Experimental results

Researchers measured TiO2 (P42/mnm, rutile) and found that its Young's modulus is 277 GPa. Researchers measured NbN (film, cubic, epitaxial (001) film on MgO, derived from measured stiffnesses, along [111]) and found that its Young's modulus is 328 GPa. When Fe0.65Ni0.35 (zero field, thermally demagnetised, 298 K) is measured, the Young's modulus is 143 GPa. When Cu (Fm-3m, polycrystal, fcc, random crystal orientations) is measured, the Young's modulus is 110 GPa. When Cu is measured, the Young's modulus is 119.6 GPa. Researchers measured Ta (Im-3m, bcc, average modulus) and found that its Young's modulus is 186 GPa. Researchers measured Al2O3 (FP alumina fibre) and found that its Young's modulus is 379 GPa. Researchers measured ErPdBi (polycrystal, half-Heusler) and found that its Young's modulus is 110 GPa. Researchers measured Al2O3 (ceramic, substrate ceramic with traces of glass) and found that its Young's modulus is 303 GPa. Researchers measured Cd (hcp, in the basal plane) and found that its Young's modulus is 83 GPa. When InSb (F-43m, zincblende, on (111) plane, along in (111) plane) is measured, the Young's modulus is 62.1 GPa. Researchers measured As40S60 (amorphous) and found that its Young's modulus is 16 GPa. When Cu (micromachined film device) is measured, the Young's modulus is 115 GPa. Researchers measured Al2O3 (R-3c, ceramic, α, 99% alumina ceramic, 773 K) and found that its Young's modulus is 340 GPa. Researchers measured SiO2 (amorphous, vitreous silica) and found that its Young's modulus is 74.6 GPa. When W (bcc, along [110]) is measured, the Young's modulus is 389 GPa. When Al2O3 (filament) is measured, the Young's modulus is 390 GPa. Researchers measured SiC (ceramic, α, sintered, 98% dense, 298 K) and found that its Young's modulus is 401 GPa. Researchers measured CdTe and found that its Young's modulus is 36.52 GPa. Researchers measured CrMnFeCoNi (polycrystal, fcc, 293 K) and found that its Young's modulus is 202 GPa. Researchers measured Al2O3 (ceramic, sintered at 1910 C, shrinkage complete, 298 K) and found that its Young's modulus is 348 GPa. Researchers measured Ti (polycrystal, as melted and cast, unreinforced, 298 K) and found that its Young's modulus is 108 GPa. When Ag3Sn (296 K) is measured, the Young's modulus is 99 GPa. Researchers measured Pd and found that its Young's modulus is 120 GPa.